| formula | volume thermal expansion coefficient [10⁻⁶/K], lab-measured |
|---|---|
| CsBr (Pm-3m, CsCl structure, 300 K) | 138 |
| Cu (273 to 573 K) | 56 |
| Ti (100 K) | 13 |
| VO2 (P42/mnm, rutile, 653 K) | 30 |
| Al | 68 |
| Ir (Fm-3m, powder, fcc, zero-pressure value from P-V-T equation of state fit) | 16 |
| Ca5(PO4)3OH (apatite, 298 to 1173 K) | 39 |
| GeTe (Fm-3m, NaCl type, average over high-temperature phase range) | 69 |
| LiTaO3 (trigonal, 298 K) | 36 |
| Zr (Hf content below 0.01%, 673 K) | 25 |
| Mo (273 to 1073 K) | 17 |
| Sn (500 K) | 82 |